Measured properties

Q: What density has been measured for CdSm2Se4 (I-43d, Th3P4 type)?
A: 6.77 g/cm³.

Task: give the experimental result for ThAs2O7 (β, orthorhombic).
Answer: density 5.6 g/cm³

Task: give the experimental result for CaCl2(H2O)2 (Pbcn).
Answer: density 1.86 g/cm³

Q: What density has been measured for Hg3S2SiF6 (α, orthorhombic, experimental density)?
A: 6.57 g/cm³.

Task: give the experimental result for Cu6SnMoS8 (hemusite).
Answer: density 4.47 g/cm³

Task: give the experimental result for SrCd0.5Re0.5O3 (perovskite, from unit-cell volume).
Answer: density 6.964 g/cm³

Q: What density has been measured for Cu2(AsO4)(OH) (olivenite)?
A: 4.46 g/cm³.

Task: give the experimental result for MnO2 (polianite, tetragonal).
Answer: density 5 g/cm³

Q: What density has been measured for Ca5Si6O17(H2O)5 (C2/m, clinotobermorite 11 A, X-ray density, idealised formula)?
A: 2.67 g/cm³.

Task: give the experimental result for ZnCO3 (R-3c, smithsonite, relative density of mineral).
Answer: density 4.4 g/cm³

Task: give the experimental result for Al2O3 (R-3c, corundum, ruby, natural gem).
Answer: density 4 g/cm³

Task: give the experimental result for YbS.
Answer: density 7.38 g/cm³

Task: give the experimental result for ThN1.23H (fcc).
Answer: density 9.39 g/cm³

Task: give the experimental result for CdDy2S4 (Fd-3m, spinel, calculated from lattice parameter).
Answer: density 5.28 g/cm³

Task: give the experimental result for WP (Pnma, MnP-type).
Answer: density 12.3 g/cm³

Task: give the experimental result for KAlSiO4 (P63, kalsilite, from cell volume).
Answer: density 2.621 g/cm³

Q: What density has been measured for Mn (Fm-3m, γ, ccp, 1373 K)?
A: 6.368 g/cm³.

Task: give the experimental result for LiAlSi2O6 (C2/c, spodumene).
Answer: density 3.16 g/cm³

Q: What density has been measured for NiO (bunsenite)?
A: 6.809 g/cm³.

Q: What density has been measured for K2SiO3?
A: 2.27 g/cm³.

Task: give the experimental result for Fe2(SeO3)3(H2O)6 (P21/c, mandarinoite, calculated from X-ray cell).
Answer: density 3.037 g/cm³

Q: What density has been measured for Cr2B (orthorhombic, calculated from lattice constants)?
A: 6.53 g/cm³.

Task: give the experimental result for MgBr2 (hexagonal, 298 K).
Answer: density 3.72 g/cm³

Q: What density has been measured for (CeO2)0.89(Gd2O3)0.11 (ceramic)?
A: 7.24 g/cm³.

Q: What density has been measured for Mg4Al10Si2O23 (sapphirine, monoclinic)?
A: 3.45 g/cm³.

Task: give the experimental result for Rb2Ge4Se10 (monoclinic).
Answer: density 4.334 g/cm³

Q: What density has been measured for Ag3AsS3 (R3c, proustite, 293 K)?
A: 5.635 g/cm³.

Q: What density has been measured for MnGaF5(H2O)7 (relative to water at 20 C, 293 K)?
A: 2.216 g/cm³.

Task: give the experimental result for Y3Al5O12 (Ce-doped scintillator).
Answer: density 4.57 g/cm³

Q: What density has been measured for BaCrO4 (298 K)?
A: 4.5 g/cm³.

Task: give the experimental result for SiO2 (P63/mmc, high tridymite, high-temperature form).
Answer: density 2.17 g/cm³

Q: What density has been measured for EuPr2Se4 (I-43d, Th3P4 type)?
A: 6.85 g/cm³.